composition & method & vacancy migration energy [kJ/mol] \\
\hline
La0.75Sr0.25FeO3 (oxygen-deficient, activation energy of vacancy diffusion, for O) & experiment & 114 \\
KCl (for K) & experiment & 75 \\